- Fe0.5Cu0.5Cr2S4: Curie temperature (experimental) 315 K
- Y1.64Lu0.3Eu0.1Ca0.96Ge0.96Fe4.04O12 (garnet): Curie temperature (experimental) 460 K
- Ho (P63/mmc, hcp): Curie temperature (experimental) 19 K
- Ga0.9Mn0.1As (film, approximate, highly doped layers): Curie temperature (experimental) 200 K
- Ni2MnGa (stoichiometric): Curie temperature (experimental) 376 K
- MnFe2O4 (Fd-3m, polycrystal, spinel, quenched from 1150 C): Curie temperature (experimental) 610 K
- CaRu0.3Mn0.7O3 (composition approximate, maximum of the series): Curie temperature (experimental) 170 K
- Fe3P: Curie temperature (experimental) 693 K
- Ni47Co3Mn35.5In14.5 (polycrystal, annealed ribbon): Curie temperature (experimental) 364 K
- UNi2 (Laves phase): Curie temperature (experimental) 30 K
- Na5Fe2CoF14 (chiolite): Curie temperature (experimental) 94 K
- La0.24Fe0.76 (amorphous, film, approximate): Curie temperature (experimental) 275 K
- DyMn12 (I4/mmm, ThMn12 type, ordering of lanthanide moments only; Mn orders antiferromagnetically at higher temperature): Curie temperature (experimental) 2.2 K
- GdTiO3 (perovskite): Curie temperature (experimental) 36 K
- RbMg0.32Co0.68F3 (6H): Curie temperature (experimental) 35 K
- UNi0.7Fe0.3Al (P-62m, ZrNiAl type): Curie temperature (experimental) 15 K